Reported measurements

composition, source, superconducting temperature [K]
"Ga0.5Ge0.5Nb3 (Pm-3n, A15)", measured, 7.3
Rb0.30WO3 (hexagonal), measured, 6.6
Tl2Ba2Ca2Cu3O10 (Tl2223), measured, 125
Mo6Se7Br (Mo6PbS8 type), measured, 7.1
"Y0.9Au0.1C1.30 (A2C3 structure, cubic)", measured, 10.1
"Re0.65Ta0.35 (I-43m, A12)", measured, 1.58
"(Y0.7Th0.3)2C3.1 (I-43d, Pu2C3 type, high-pressure synthesized)", measured, 17
CaTl3, measured, 2
YBa2Cu4O8 (powder), measured, 82
"MnU6 (I4/mcm, D2_c)", measured, 2.32
"C1.35Si0.1Y0.9 (I-43d, D5c)", measured, 11.3
PdH (approximate value), measured, 9